Reported measurements

- CrI3 (exfoliated 2D crystals): magnetic order (lab-measured) ferromagnetic